Values from experiment

[experimental] CaAlF5 (jakobssonite): unit cell = a = 8.63 Å, b = 6.36 Å, c = 7.25 Å
[experimental] LaH3 (fcc): unit cell = a = 5.604 Å
[experimental] Na4(UO2)(CO3)3 (čejkaite): unit cell = a = 9.292 Å, b = 16.099 Å, c = 6.444 Å
[experimental] KH2PO4 (tetragonal paraelectric, approximate): unit cell = c = 6.9 Å
[experimental] Ca3Al2O5Fe2P2 (I4/mmm, 32522 type): unit cell = a = 3.715 Å, c = 25.236 Å
[experimental] PuC (Fm-3m, NaCl type, carbide likely carbon-deficient): unit cell = a = 4.974 Å
[experimental] K2Mn(SO4)2(H2O)4 (leonite type): unit cell = a = 11.986 Å
[experimental] Hg3TeBr4 (orthorhombic): unit cell = a = 12.36 Å, b = 12.523 Å, c = 12.868 Å
[experimental] Nb3Si (P42/n, Ti3P type): unit cell = a = 10.23 Å, c = 5.18 Å
[experimental] SrCoO3 (P63/mmc, 2H-BaNiO3 type): unit cell = a = 5.486 Å, c = 4.2 Å
[experimental] Cs3Co(NO2)6 (J2_1 or related cubic structure): unit cell = a = 11.17 Å
[experimental] (NH4)2(VO)(HPO4)2(H2O): unit cell = a = 7.25 Å, b = 8.124 Å, c = 8.653 Å